Measured properties

Experiment gives GaSb a zone-centre TO phonon of 225 cm⁻¹.

Experiments find that EuF2 (Fm-3m, fluorite, 298 K) has a zone-centre TO phonon of 194 cm⁻¹.

Experiments find that CdS (F-43m, zincblende) has a zone-centre TO phonon of 242 cm⁻¹.

Experiments find that GaAs (film, sputtered film on GaAs (001), 298 K) has a zone-centre TO phonon of 266 cm⁻¹.

Experiments find that CuCl (ZnS structure) has a zone-centre TO phonon of 141 cm⁻¹.

Experiment gives AlN (F-43m, zincblende) a zone-centre TO phonon of 651 cm⁻¹.

Experiments find that Si (approximate, Γ-point optical phonon) has a zone-centre TO phonon of 520 cm⁻¹.

Experiment gives ZnO (A1) a zone-centre TO phonon of 378 cm⁻¹.

Experiments find that LiI (Fm-3m, film, NaCl structure, 298 K) has a zone-centre TO phonon of 142 cm⁻¹.

Experiment gives NH4Cl (solid) a zone-centre TO phonon of 174 cm⁻¹.

Experiment gives CsCl (300 K) a zone-centre TO phonon of 98.8 cm⁻¹.

Experiments find that CuBr (40 K) has a zone-centre TO phonon of 135 cm⁻¹.

Experiment gives NaBr (Fm-3m, film, NaCl structure, 90 K) a zone-centre TO phonon of 143.5 cm⁻¹.

Experiment gives ZnS0.015Se0.985 (S-like (ZnS-like) mode of two-mode mixed crystal) a zone-centre TO phonon of 295 cm⁻¹.

Experiment gives NaF a zone-centre TO phonon of 248 cm⁻¹.

Experiment gives CaF2 (298 K) a zone-centre TO phonon of 257 cm⁻¹.

Experiments find that GaN (P63mc, wurtzite, A1, heavily doped n-type) has a zone-centre TO phonon of 533 cm⁻¹.

Experiment gives HgS (F-43m, β, cubic) a zone-centre TO phonon of 177 cm⁻¹.

Experiment gives Si (Fd-3m, film, diamond cubic, silicon-on-sapphire film, outside indenter contact) a zone-centre TO phonon of 522 cm⁻¹.

Experiment gives GaInP2 (disordered zincblende alloy, lower of two TO modes, random alloy, approximate) a zone-centre TO phonon of 330 cm⁻¹.

Experiments find that MgO (Fm-3m, NaCl type) has a zone-centre TO phonon of 400 cm⁻¹.

Experiments find that CaF2 has a zone-centre TO phonon of 262 cm⁻¹.

Experiments find that Si (TO and LO degenerate at zone centre) has a zone-centre TO phonon of 518 cm⁻¹.

Experiments find that EuF2 (Fm-3m, fluorite, infrared-active F1u mode) has a zone-centre TO phonon of 194 cm⁻¹.

Experiment gives ZnSe (F-43m, zincblende, bulk sample) a zone-centre TO phonon of 209 cm⁻¹.

Experiments find that Si (zone-centre optical mode) has a zone-centre TO phonon of 524 cm⁻¹.

Experiments find that CaF2 (Fm-3m, fluorite, F1u mode) has a zone-centre TO phonon of 257 cm⁻¹.

Experiment gives ZnO (P63mc, wurtzite, A1, bulk) a zone-centre TO phonon of 380 cm⁻¹.

Experiment gives SiC (F-43m, 3C, zero-pressure value of fit to pressure-dependent data, 298 K) a zone-centre TO phonon of 796.2 cm⁻¹.

Experiments find that Hg0.91Mn0.09Te (5.5 K) has a zone-centre TO phonon of 118 cm⁻¹.

Experiments find that AlSb (cubic, 298 K) has a zone-centre TO phonon of 318.7 cm⁻¹.

Experiment gives SiC (F-43m, 3C, epitaxial layer grown on Si, substrate removed, 298 K) a zone-centre TO phonon of 796.5 cm⁻¹.